Laboratory data

When Tl (hexagonal, 298 K) is measured, the elastic constant C33 is 55 GPa.

Researchers measured C (graphite, highly oriented pyrolytic graphite, fast-neutron irradiated) and found that its elastic constant C33 is 35 GPa.

When Mg2SiO4 (forsterite) is measured, the elastic constant C33 is 234 GPa.

When TeO2 (tetragonal, 298 K) is measured, the elastic constant C33 is 106 GPa.

Researchers measured SiO2 (quartz) and found that its elastic constant C33 is 106 GPa.

Researchers measured Zr (hexagonal, 298 K) and found that its elastic constant C33 is 166 GPa.

Researchers measured Be3Al2Si6O18 (beryl, sea green beryl, 298 K) and found that its elastic constant C33 is 265 GPa.

When HgS (α, 300 K) is measured, the elastic constant C33 is 49 GPa.